formula & method & band gap [eV] \\
\hline
GaN (zinc-blende) & experiment & 3.27 \\
SiC (P63mc, 2H, indirect) & experiment & 3.35 \\
GaAs (rounded to two digits, 298 K) & experiment & 1.4 \\
ZnO (direct) & experiment & 3.27 \\
AlAs (0 K) & experiment & 2.25 \\
BeO (P63mc, wurtzite, approximate value) & experiment & 10.5 \\
Cu2S (p-type) & experiment & 1.2 \\
ZnEuGeS4 (orthorhombic) & experiment & 2.26 \\
AlN (P63mc, wurtzite, recommended; free A exciton energy plus estimated exciton binding energy, photoluminescence, 0 K) & experiment & 6.1 \\
Mg2Si (Fm-3m, antifluorite, 0 K) & experiment & 0.77 \\
InAs0.06Sb0.94 (film, extrapolated to 0 K from Hall data above 275 K, epilayer on GaAs, intrinsic carrier activation, 0 K) & experiment & 0.2 \\
SiC (P63mc, 4H, excitonic gap, approximate, 300 K) & experiment & 3.24 \\